Chromium diantimonide and OsSbS have band gaps of 0.16 and 1.2 eV, respectively. Ba4SiSb2Se11 possesses a band gap of 1.43 eV. For Al0.8Ga0.2Sb, the band gap is 1.49 eV.